Reported measurements

SrCO3 (strontianite) | lab-measured | density 3.784 g/cm³
P4N4Cl8 (293 K) | lab-measured | density 2.18 g/cm³
Rb4Sn5P4Se20 (trigonal, X-ray density) | lab-measured | density 4.666 g/cm³
H2O (P63/mmc, ice Ih, 93 K) | lab-measured | density 0.934 g/cm³
Ba2SnSi2O7S (tetragonal, calculated from X-ray cell) | lab-measured | density 4.871 g/cm³
MoSi2 (I4/mmm, C11b) | lab-measured | density 6.23 g/cm³
Sb2Te3 (solid at its melting point) | lab-measured | density 6.29 g/cm³
Na2K3Ca10Al15(PO4)21(OH)7(H2O)26 (englishite, monoclinic) | lab-measured | density 2.65 g/cm³